Experiment gives BaTiO3 (ceramic, poled piezoelectric ceramic) a static permittivity of 1200. Experiment gives BaTiO3 (ceramic, perovskite, poled ceramic) a static permittivity of 1200. Experiments find that KTaO3 (cubic) has a static permittivity of 243. Experiment gives NaCl (at 10 kHz and 25 GHz, 298 K) a static permittivity of 5.9. Experiments find that CaTa2O6 (ceramic, sintered at 1600 C) has a static permittivity of 21. Experiment gives HgO (yellow, at 100 kHz, 298 K) a static permittivity of 9.4. Experiment gives S (80-85 field alternations per second) a static permittivity of 4. Experiment gives SiO2 (quartz, citrine variety, along c) a static permittivity of 4.7. Experiment gives SiO (film, at 1 kHz) a static permittivity of 5. Experiment gives CdS (P63mc, wurtzite, constant stress, along c) a static permittivity of 10. Experiments find that SiO2 (quartz, along c) has a static permittivity of 4.6. Experiments find that BeO (ceramic, 99.5% BeO, at 1 kHz and 1 MHz, 298 K) has a static permittivity of 6.7.